| Material | Band gap (eV) |
|---|---|
| HgGaInS4 | 2.41 |
| Rb2Hg6S7 | 1.55 |
| Li2HgGeSe4 | 2.27 |
| Hg7InS6Cl5 | 2.54 |